composition	defect level above the valence band (measured) [eV]
Ge (substitutional, second of two acceptor levels, for Au)	0.5
SiC (P63mc, 6H, acceptor, for B)	0.27
SiC (P63mc, 6H, acceptor, for Be)	0.6
Si (Cu-related hole trap, for Cu)	0.2